Experimental results

compound, source, static permittivity
"PbZr0.6Ti0.4O3 (film, rhombohedral perovskite, [111]-oriented sol-gel film, approximate, along [111])", measured, 740
"TiO2 (P42/mnm, rutile, substrate)", measured, 100
YAlO3 (at microwave frequency), measured, 16
MgO (low frequency), measured, 9.7
"K0.5Na0.5Nb0.7Ta0.3O3 (film, at 1 MHz, electrophoretic thick film)", measured, 320
GaAs (at 0.1 GHz), measured, 13
"Ba4.3633Sm9.5578Ti16.6Al1.4O54 (ceramic, at microwave frequency)", measured, 67
"InP (zincblende, 298 K)", measured, 13
"Sr3CaTa2O9 (ceramic, perovskite, microwave frequency)", measured, 22
"Li2Mg3Ti4O12 (ceramic, cubic, microwave frequency)", measured, 20
Bi3NdTi3O12 (ceramic), measured, 160
"NiNb2O6 (5-500 kHz, along b, 298 K)", measured, 24
"Ta2O5 (film, anodic oxide)", measured, 24
"Mg4TaNb0.975V0.025O9 (ceramic, corundum-type, at microwave frequencies)", measured, 12
"NdBO3 (ceramic, microwave frequency)", measured, 11
"BaTiO3 (film, RF sputtered on Pt)", measured, 1680
"Ca0.6Nd0.4Ti0.6Al0.4O3 (ceramic, orthorhombic perovskite, microwave frequency)", measured, 35
"Sr0.07K0.45Bi0.47TiO3 (ceramic, 298 K)", measured, 870
"CdTe (F-43m, zincblende)", measured, 10
ZnS (hexagonal), measured, 8.3
"AlN (film, clamped, sputtered film, along c)", measured, 10
"Ta2O5 (film, sputtered)", measured, 25
"Na2W2O7 (ceramic, microwave frequency)", measured, 8.1
"I2 (at 50 kHz to 10 MHz, along b, 298 K)", measured, 3
"GaAs (microwave, about 10 GHz)", measured, 13
"Al2O3 (α, 298 K)", measured, 10
"Si3N4 (amorphous, film, vapour-phase deposited)", measured, 7.6
"Na0.4418Bi0.4418Ba0.0564Sr0.06TiO3 (ceramic, perovskite, at 1 kHz)", measured, 2130
"CaCO3 (at 100 MHz, in the basal plane)", measured, 8.5
"SiO2 (quartz, along c, 293 K)", measured, 4.3
"CaSO4(H2O)2 (gypsum, at 300 MHz, principal value K1, along principal axis 1)", measured, 9.9
"CaF2 (temperature doubtful, printed as about 20 K)", measured, 6.8